Q: What bulk modulus has been measured for NaCl?
A: 24 GPa.

Task: give the experimental result for NiCl2.
Answer: bulk modulus 25 GPa

Q: What bulk modulus has been measured for Pd (from cubic single-crystal elastic constants, 260 K)?
A: 192 GPa.

Task: give the experimental result for MgSiO3 (enstatite, isothermal).
Answer: bulk modulus 106 GPa

Q: What bulk modulus has been measured for Ge (P43212, Ge-III, st12, pressure derivative fixed at 5)?
A: 76 GPa.

Q: What bulk modulus has been measured for Gd (P63/mmc, hcp, isothermal)?
A: 37 GPa.

Task: give the experimental result for Pb5Ge3O11 (trigonal, Hill average of single-crystal constants, adiabatic, 298 K).
Answer: bulk modulus 40 GPa

Task: give the experimental result for KI (Fm-3m, rock-salt).
Answer: bulk modulus 12 GPa

Task: give the experimental result for PbZr0.5Ti0.5O3 (ceramic, sample possibly porous).
Answer: bulk modulus 76 GPa

Task: give the experimental result for MgO (periclase, adiabatic, 298 K).
Answer: bulk modulus 163 GPa

Task: give the experimental result for FeSiO3 (polycrystal, ferrosilite, adiabatic, polycrystalline average, 298 K).
Answer: bulk modulus 101 GPa

Q: What bulk modulus has been measured for Ni3V2O8 (powder, orthorhombic kagome staircase, third-order Birch-Murnaghan fit, hydrostatic data to 7.6 GPa, 298 K)?
A: 139 GPa.

Task: give the experimental result for GeO2 (P42/mnm, argutite, isothermal).
Answer: bulk modulus 258 GPa

Task: give the experimental result for Mg0.058Fe0.942O (Fm-3m, powder, B1, isothermal, third-order Birch-Murnaghan fit).
Answer: bulk modulus 155 GPa

Task: give the experimental result for BN (4-coordinate).
Answer: bulk modulus 369 GPa

Task: give the experimental result for CsI.
Answer: bulk modulus 12 GPa

Task: give the experimental result for KCl0.832Br0.168 (adiabatic, 373 K).
Answer: bulk modulus 17 GPa

Task: give the experimental result for InSb (F-43m, zincblende).
Answer: bulk modulus 43 GPa

Q: What bulk modulus has been measured for GeO2 (amorphous, fused germania)?
A: 23 GPa.

Q: What bulk modulus has been measured for CsH (8-coordinate, high-pressure phase)?
A: 14 GPa.

Task: give the experimental result for Fe2SiO4 (Fd-3m, spinel, isothermal).
Answer: bulk modulus 189 GPa

Task: give the experimental result for FeO (polycrystal, wüstite, adiabatic, polycrystalline average, 298 K).
Answer: bulk modulus 153 GPa

Q: What bulk modulus has been measured for FeSiO3 (C2/c, clinoferrosilite, C2/c, isothermal, third-order Birch-Murnaghan fit, high-pressure phase extrapolated to zero pressure)?
A: 113 GPa.

Q: What bulk modulus has been measured for Nb2AsC?
A: 224 GPa.